Measured properties

Y3Co13B2 (P6/mmm, 298 K) by measurement -> unit cell a = 5.006 Å, c = 10.853 Å
Pr0.5Sr0.5Mn0.9Fe0.1O3 (powder, orthorhombic perovskite, 298 K) by measurement -> unit cell a = 5.38 Å, b = 5.435 Å, c = 7.715 Å
Si17.5Te9.5 (Fd-3c, clathrate-like) by measurement -> unit cell a = 21.136 Å
LaSrFeO4 (I4/mmm, K2NiF4 type) by measurement -> unit cell a = 3.88 Å, c = 12.76 Å
Pm2O3 (B-form (monoclinic)) by measurement -> unit cell a = 14.22 Å, b = 3.65 Å, c = 8.91 Å
Ba14LiN6Na14 (Fm-3m, 293 K) by measurement -> unit cell a = 17.796 Å
Cs2LiPrBr6 (Fm-3m, elpasolite (cubic K2NaAlF6 type)) by measurement -> unit cell a = 11.207 Å
Ni2PSn (powder, T5, Ni2PSn type) by measurement -> unit cell b = 3.594 Å
Fe4B4Y (tetragonal) by measurement -> unit cell a = 7.05 Å, c = 23 Å
Sr (Im-3m, β, bcc, 887 K) by measurement -> unit cell a = 4.85 Å
AlN (film, relaxed MBE layer on sapphire) by measurement -> unit cell a = 3.111 Å, c = 4.98 Å
Al70Ni16.5Co13.5 (decagonal quasicrystal, type I superstructure, rounded period along tenfold axis, along c) by measurement -> unit cell c = 8 Å